Reported measurements

Q: What zone-centre LO phonon has been measured for PbTe (4.2 K)?
A: 14 meV.